Laboratory data

formula, source, unit cell
"YH2 (Fm-3m, CaF2 type)", measured, a = 5.205 Å
"Nd2CuO4 (I4/mmm, T')", measured, a = 3.934 Å
"NbN (fcc metal lattice, 298 K)", measured, a = 4.394 Å
"Ba8Ga16Ge30 (clathrate type I, p-type, 298 K)", measured, a = 10.803 Å